composition, source, pressure derivative of the bulk modulus
"CdF2 (Fm-3m, fluorite, isothermal modulus, 295 K)", experimental, 6.18
"Mg2SiO4 (Pnma, α, olivine, data to 16.2 GPa)", experimental, 4.2